Experimental results

InSb (self-diffusion, for In) | measured | activation energy of diffusion 4.3 eV